Measured properties

[measured] PbO2 (P42/mnm, rutile, mean of Pb-O distances, for Pb-O): bond length = 2.18 Å